Reported measurements

[measured] LiPb (Pm-3m, β, CsCl type, high-temperature phase): unit cell = a = 3.529 Å
[measured] CaSi (B33): unit cell = a = 4.545 Å, b = 10.728 Å, c = 3.89 Å